Reported measurements

Experiments find that GdB6 (293 to 1073 K) has a linear thermal expansion coefficient of 8.7 10⁻⁶/K.
Experiments find that U (300 K) has a linear thermal expansion coefficient of 14 10⁻⁶/K.
Experiment gives Nb (Im-3m, bcc) a linear thermal expansion coefficient of 6.89 10⁻⁶/K.
Experiment gives LiBr (293 K) a linear thermal expansion coefficient of 49.8 10⁻⁶/K.